Experimental results

Ca1.97Sm0.03GaNbO6 (Pnma, powder, double perovskite, 2p, lower-energy peak of doublet, C 1s referenced, for Ca) by measurement -> core-level binding energy 346.73 eV
Ti (2p3/2, for Ti) by measurement -> core-level binding energy 454.9 eV
SiO2 (Si 2p, approximate, for Si) by measurement -> core-level binding energy 103 eV
Be (1s, for Be) by measurement -> core-level binding energy 111.4 eV